## AgCd (298 K)
Lab-measured results
standard entropy: 98.3 J/(mol K)

## MgCO3 (magnesite, 298.15 K)
Lab-measured results
standard entropy: 65.1 J/(mol K)

## CuSO4 (298 K)
Lab-measured results
standard entropy: 105.9 J/(mol K)

## Ag8Tl2Te5 (298 K)
Lab-measured results
standard entropy: 784.1 J/(mol K)